BaFe10.5Mn1.5O19 (powder, hexaferrite, 12k site, component 1, magnetic sextet, for Fe, 300 K) | measured | quadrupole splitting 0.41 mm/s
Ru(NH3)5NOCl3(H2O) (average of several measurements, for Ru, 4.2 K) | measured | quadrupole splitting 0.36 mm/s
YBa4Cu2.95Fe0.05O8.5 (1-4-3, doublet B; vacuum-annealed at 700 C, oxygen content nominal, for Fe, 298 K) | measured | quadrupole splitting 0.561 mm/s
Te (for Te) | measured | quadrupole splitting 7.6 mm/s
EuBa2Fe0.03Cu2.97O7 (powder, doublet C, gamma ray perpendicular to aligned c axis, for Fe, 77 K) | measured | quadrupole splitting 1.08 mm/s
ZnFeF5(H2O)7 (Fe3+ in FeF5(OH2) octahedra, for Fe, 80 K) | measured | quadrupole splitting 0.52 mm/s
NaFe3(SO4)2(OH)6 (jarosite, for Fe) | measured | quadrupole splitting 1 mm/s
DyCo2.5Fe1.5B (2c site, for Fe, 85 K) | measured | quadrupole splitting 1.07 mm/s
Ru(NH3)5(NO)Cl3(H2O) (for Ru) | measured | quadrupole splitting 0.34 mm/s
Ti0.975Fe0.025O2 (P42/mnm, powder, rutile, Fe2+ doublet, mechanically alloyed TiO2 + Fe2O3, for Fe, 298 K) | measured | quadrupole splitting 2.13 mm/s
ZnF2 (dilute 57Fe impurity in host, for Fe, 295 K) | measured | quadrupole splitting 2.8 mm/s
Fe2F5(H2O)2 (Fe3+ site, for Fe, 293 K) | measured | quadrupole splitting 0.56 mm/s
FeOOH (Cmcm, lepidocrocite, for Fe, 300 K) | measured | quadrupole splitting 0.59 mm/s
H2TeO3 (at liquid nitrogen temperature, for Te) | measured | quadrupole splitting 7.7 mm/s
Fe3O4 (Fe2+ B site, magnetically split, for Fe, 77 K) | measured | quadrupole splitting 0.76 mm/s
Bi0.475Dy0.025Pb0.5Fe0.75Nb0.25O3 (P4mm, ceramic, tetragonal perovskite, magnetically split sextet, subspectrum S1, for Fe, 77 K) | measured | quadrupole splitting 0.055 mm/s
Ca4Al2Fe2O10 (powder, brownmillerite, octahedral Fe3+, paramagnetic doublet, for Fe, 298 K) | measured | quadrupole splitting 1.59 mm/s
Fe20Sb16O48S4 (apuanite, Fe2+, for Fe, 298 K) | measured | quadrupole splitting 2.03 mm/s
Ca0.2Fe1.4Mg1.2Si3.5Al0.3O10(OH)2 (smectite, octahedral Fe3+, 30% of area, for Fe, 298 K) | measured | quadrupole splitting 1.35 mm/s
Fe7C3 (film, magnetically split sextet; site with 162 kOe, for Fe, 298 K) | measured | quadrupole splitting 0.27 mm/s
FeTiO3 (ilmenite, Fe2+, natural ilmenite in ore, for Fe) | measured | quadrupole splitting 0.657 mm/s
SnO (amorphous, for Sn, 300 K) | measured | quadrupole splitting 1.71 mm/s
NiFeAlO4 (Fd-3m, spinel, for Fe, 631 K) | measured | quadrupole splitting 0.5 mm/s
PbSnF4 (α, Sn(II) doublet, for Sn, 298 K) | measured | quadrupole splitting 1.56 mm/s
Fe2F5(H2O)7 (Fe3+ first of two fitted sites, for Fe, 298 K) | measured | quadrupole splitting 0.414 mm/s
(BrF2)(AuF4) (for Au, 4.2 K) | measured | quadrupole splitting 1.82 mm/s
Gd3Fe62B14 (subspectrum Fe3, site not assigned, magnetically split, for Fe, 300 K) | measured | quadrupole splitting 0.02 mm/s
Tl2Ca2Ba2(Cu0.98Fe0.02)3O10 (powder, 2223, tetragonal, doublet 2, 48% area, for Fe, 298 K) | measured | quadrupole splitting 0.4 mm/s
FeO(OH) (goethite, magnetically ordered state, for Fe, 4.2 K) | measured | quadrupole splitting 0.25 mm/s
Ca2.93Mn0.03Na0.03Mg0.07Al0.10Ti0.44Fe1.67Si2.74O12 (powder, garnet, Fe2+ at octahedral Y site, for Fe, 298 K) | measured | quadrupole splitting 2.91 mm/s
YCo4B (2c site, 0.5 wt% 57Fe probe, for Fe, 293 K) | measured | quadrupole splitting 0.34 mm/s
TbCo3FeB (6i site, for Fe, 85 K) | measured | quadrupole splitting 1.23 mm/s